Values from experiment

Task: give the experimental result for Zr0.83Ce0.17O2 (P42/nmc, ceramic, tetragonal, 298 K).
Answer: unit cell a = 3.65 Å, c = 5.25 Å

Q: What unit cell has been measured for Ti2Fe?
A: a = 11.33 Å.

Task: give the experimental result for SiO2 (keatite, 298 K).
Answer: unit cell c = 8.59 Å

Task: give the experimental result for B (tetragonal, 298 K).
Answer: unit cell c = 5.07 Å

Task: give the experimental result for IrMo3 (Pm-3n, A15).
Answer: unit cell a = 4.96 Å

Task: give the experimental result for RhTe2 (P-3m1, CdI2 type, high-temperature).
Answer: unit cell a = 3.92 Å, c = 5.41 Å

Task: give the experimental result for Ho3Sc2Al3O12 (Ia-3d).
Answer: unit cell a = 12.32 Å

Task: give the experimental result for ZnO (P63mc, ceramic, wurtzite, Al-doped bulk pellet, 300 K).
Answer: unit cell a = 3.25 Å, c = 5.2 Å

Task: give the experimental result for Ba8Si23Ge23 (Pm-3n, type I clathrate).
Answer: unit cell a = 10.5 Å

Q: What unit cell has been measured for ZnIn2S4 (layered hexagonal, common to the polytypes)?
A: a = 3.85 Å.

Task: give the experimental result for Rb2PdCl6 (cubic).
Answer: unit cell a = 9.87 Å

Q: What unit cell has been measured for NH3BF3 (powder)?
A: a = 8.13 Å, b = 8.04 Å, c = 9.25 Å.